Researchers measured ThO2 (Fm-3m, fluorite, mean linear coefficient, alpha_1000) and found that its linear thermal expansion coefficient is 9 10⁻⁶/K. When BeO (nominal average) is measured, the linear thermal expansion coefficient is 10 10⁻⁶/K. When CeC2 (I4/mmm, CaC2 type, along a, 5 to 297 K) is measured, the linear thermal expansion coefficient is 3 10⁻⁶/K. When Pd (room temperature or 0-100 C mean) is measured, the linear thermal expansion coefficient is 11 10⁻⁶/K. Researchers measured CaF2 (fluorspar, 273 to 373 K) and found that its linear thermal expansion coefficient is 19.4 10⁻⁶/K. Researchers measured Gd10(SiO4)6O3 (P63/m, oxyapatite, 1473 K) and found that its linear thermal expansion coefficient is 9.03 10⁻⁶/K. When Au (commercially pure, 298 K) is measured, the linear thermal expansion coefficient is 14.2 10⁻⁶/K. Researchers measured Al2O3 (ceramic, dense ceramic) and found that its linear thermal expansion coefficient is 8 10⁻⁶/K. When TiB2 (ceramic, commercial ceramic, density 4.3 g/cm3) is measured, the linear thermal expansion coefficient is 7.6 10⁻⁶/K. When As2S3 (amorphous, glass, 306 to 438 K) is measured, the linear thermal expansion coefficient is 24.62 10⁻⁶/K. Researchers measured Pb (298 K) and found that its linear thermal expansion coefficient is 27.3 10⁻⁶/K. When Pt0.826Rh0.174 is measured, the linear thermal expansion coefficient is 10 10⁻⁶/K. When Ni (Fm-3m, fcc, 773 K) is measured, the linear thermal expansion coefficient is 15.2 10⁻⁶/K. When GaAs (291 to 560 K) is measured, the linear thermal expansion coefficient is 5.74 10⁻⁶/K. When LiH (polycrystal, mean, pressed rods, 300 to 644 K) is measured, the linear thermal expansion coefficient is 47.5 10⁻⁶/K. Researchers measured LiAlSi2O6 (spodumene, along a, 297 to 1033 K) and found that its linear thermal expansion coefficient is 3.8 10⁻⁶/K. Researchers measured Al (approximate rounded engineering value) and found that its linear thermal expansion coefficient is 23.4 10⁻⁶/K. Researchers measured TiO2 (brookite, natural sample, along c, 298 to 898 K) and found that its linear thermal expansion coefficient is 10.7 10⁻⁶/K. When Au (fcc, 273 to 373 K) is measured, the linear thermal expansion coefficient is 14.3 10⁻⁶/K. Researchers measured CdTe (293 K) and found that its linear thermal expansion coefficient is 4.6 10⁻⁶/K. Researchers measured Cu (293 to 373 K) and found that its linear thermal expansion coefficient is 17.3 10⁻⁶/K. When W (mean linear, 273 to 373 K) is measured, the linear thermal expansion coefficient is 4.4 10⁻⁶/K. When BaTh(VO4)2 (monoclinic, along b, 873 K) is measured, the linear thermal expansion coefficient is 10.9 10⁻⁶/K. Researchers measured Ti3AlCN (312 MAX phase, along a) and found that its linear thermal expansion coefficient is 6 10⁻⁶/K.